Y (atomization enthalpy at 298 K, 298 K) by measurement -> cohesive energy 424.7 kJ/mol
Mg (atomization enthalpy of standard state, 298 K) by measurement -> cohesive energy 147.3 kJ/mol